## CaCN2 (approximate)
Experimental results
melting point: 1340 °C

## CrB2 (hexagonal, approximate)
Experimental results
melting point: 2200 °C